Measured properties

In the laboratory, CoS shows a heat of fusion of 30 kJ/mol.

In the laboratory, B2O3 shows a heat of fusion of 22 kJ/mol.

According to lab measurements, Tm (hexagonal) has a heat of fusion of 17 kJ/mol.

In the laboratory, Ni2B shows a heat of fusion of 42 kJ/mol.

In the laboratory, LiH (average from binary systems) shows a heat of fusion of 21 kJ/mol.

In the laboratory, NO (solid) shows a heat of fusion of 2.3 kJ/mol.

In the laboratory, TaI5 shows a heat of fusion of 7.7 kJ/mol.

According to lab measurements, Cu2S has a heat of fusion of 9 kJ/mol.

According to lab measurements, Al2S3 has a heat of fusion of 55 kJ/mol.

In the laboratory, AgNO3 shows a heat of fusion of 12 kJ/mol.

According to lab measurements, Cu2Cd3 has a heat of fusion of 48 kJ/mol.

In the laboratory, Fe0.947O shows a heat of fusion of 31 kJ/mol.

In the laboratory, Bi2S3 shows a heat of fusion of 79 kJ/mol.

According to lab measurements, KBr (Fm-3m, B1) has a heat of fusion of 26 kJ/mol.

In the laboratory, NiS shows a heat of fusion of 30 kJ/mol.

According to lab measurements, SiH4 has a heat of fusion of 0.67 kJ/mol.